Measured properties

NaCl (298.15 K) | measured | standard entropy 72 J/(mol K)
CaAl2SiO6 (pyroxene, 298.15 K) | measured | standard entropy 146 J/(mol K)
Fe0.95O (298 K) | measured | standard entropy 59 J/(mol K)
Ti5O9 (298 K) | measured | standard entropy 249 J/(mol K)
CuSO4 (298.15 K) | measured | standard entropy 113 J/(mol K)
FeOCl (298 K) | measured | standard entropy 81 J/(mol K)
SiC (298.15 K) | measured | standard entropy 17 J/(mol K)
NH4VO3 (rhombic, 298 K) | measured | standard entropy 141 J/(mol K)
CrI3 (hexagonal, 298 K) | measured | standard entropy 200 J/(mol K)
Ti2O3 (298 K) | measured | standard entropy 77 J/(mol K)
Mo5Si3 (tetragonal, 298 K) | measured | standard entropy 208 J/(mol K)
SrCO3 (strontianite, 298 K) | measured | standard entropy 97 J/(mol K)
Ta2O5 (orthorhombic, 298 K) | measured | standard entropy 143 J/(mol K)
SiO2 (quartz, 298 K) | measured | standard entropy 41 J/(mol K)
Co0.84Se (from selected entropy of formation, several compositions, 298.15 K) | measured | standard entropy 70 J/(mol K)
Ge (298 K) | measured | standard entropy 31 J/(mol K)
SrBr2(H2O)6 (298 K) | measured | standard entropy 406 J/(mol K)
CuSbS2 (298 K) | measured | standard entropy 148 J/(mol K)
NaClO4(H2O) (298 K) | measured | standard entropy 191 J/(mol K)
Cs2CO3 | measured | standard entropy 189 J/(mol K)
CaCl2 (298.15 K) | measured | standard entropy 114 J/(mol K)
PdO (298 K) | measured | standard entropy 37 J/(mol K)
PbSO4 (orthorhombic, 298 K) | measured | standard entropy 149 J/(mol K)
NaBr (298 K) | measured | standard entropy 84 J/(mol K)
KI (cubic) | measured | standard entropy 104 J/(mol K)
CuS (298.15 K) | measured | standard entropy 67 J/(mol K)
InP (cubic, 298 K) | measured | standard entropy 60 J/(mol K)
ZrO2 (P21/c, baddeleyite) | measured | standard entropy 50 J/(mol K)
HReO4 (298 K) | measured | standard entropy 158 J/(mol K)
LaS (298.15 K) | measured | standard entropy 73 J/(mol K)
MgCO3 (R-3c, magnesite, 298 K) | measured | standard entropy 65 J/(mol K)
KF (Fm-3m, B1, 298 K) | measured | standard entropy 67 J/(mol K)